Laboratory data

According to lab measurements, Ge has a cohesive energy of 3.87 eV per atom.
According to lab measurements, Ni (heat of vaporisation to atoms) has a cohesive energy of 4.46 eV per atom.
In the laboratory, VN (Fm-3m, rock-salt) shows a cohesive energy of 6.25 eV per atom.
According to lab measurements, V (heat of sublimation at 298 K, 298 K) has a cohesive energy of 5.33 eV per atom.
According to lab measurements, Te has a cohesive energy of 2 eV per atom.
In the laboratory, Mo (heat of sublimation) shows a cohesive energy of 6.86 eV per atom.
In the laboratory, Ta (bcc) shows a cohesive energy of 8.1 eV per atom.
According to lab measurements, Si (0 K) has a cohesive energy of 4.5 eV per atom.
According to lab measurements, Dy2O3 (cubic, atomization enthalpy at 298 K, 298 K) has a cohesive energy of 6.62 eV per atom.
According to lab measurements, MgCO3 has a cohesive energy of 5.648 eV per atom.
According to lab measurements, W (from enthalpy values) has a cohesive energy of 8.8 eV per atom.
According to lab measurements, TiO2 (P42/mnm, rutile, 0 K) has a cohesive energy of 6.5805 eV per atom.
In the laboratory, Al shows a cohesive energy of 3.32 eV per atom.
According to lab measurements, Ba (at 0 K or 298 K, unclear) has a cohesive energy of 1.86 eV per atom.
According to lab measurements, GaN has a cohesive energy of 4.48 eV per atom.
In the laboratory, CoCl2 shows a cohesive energy of 3.42 eV per atom.
According to lab measurements, MoO2 (atomization enthalpy at 298 K, from measured heats, 298 K) has a cohesive energy of 6.03 eV per atom.
According to lab measurements, Nb (0 K) has a cohesive energy of 7.96 eV per atom.
In the laboratory, Ir (sublimation energy) shows a cohesive energy of 6.93 eV per atom.
In the laboratory, Ho (hexagonal) shows a cohesive energy of 3.14 eV per atom.
According to lab measurements, In (sublimation energy) has a cohesive energy of 2.49 eV per atom.
According to lab measurements, I (atomisation enthalpy at 298.15 K, 298 K) has a cohesive energy of 1.107 eV per atom.
According to lab measurements, Br (solid, 0 K) has a cohesive energy of 1.22 eV per atom.
In the laboratory, Ne (solid, heat of sublimation) shows a cohesive energy of 0.02 eV per atom.